Experimental results

In the laboratory, Cu0.71Zn0.29 (70/30 brass, 293 K) shows a Young's modulus of 110 GPa. In the laboratory, MnO (polycrystal, cubic, 293 K) shows a Young's modulus of 173 GPa.